## Cu (calorimetric)
Experimental results
Debye temperature: 339 K

## Rh (from measurements near half the Debye temperature)
Experimental results
Debye temperature: 350 K

## Ti (P63/mmc, hcp, calorimetric, 298 K)
Experimental results
Debye temperature: 380 K

## Al (from specific heat at very low temperatures, calorimetric)
Experimental results
Debye temperature: 426 K

## GaSb (F-43m, zincblende, low-temperature limit, calorimetric)
Experimental results
Debye temperature: 269 K

## Li2WO4 (powder, effective value from W recoil-free fraction, 77 to 470 K)
Experimental results
Debye temperature: 172 K

## PbSe (cubic)
Experimental results
Debye temperature: 138 K

## CuGaSe2 (extrapolated to 0 K)
Experimental results
Debye temperature: 262 K

## Ge (low-temperature limit, calorimetric)
Experimental results
Debye temperature: 374 K

## FeSi2 (calorimetric, 0 K)
Experimental results
Debye temperature: 630 K

## SN (calorimetric)
Experimental results
Debye temperature: 170 K

## MgFeSiO4 (Fd-3m, spinel (γ), mean over 350-700 K, from heat capacity, calorimetric, 350 to 700 K)
Experimental results
Debye temperature: 864 K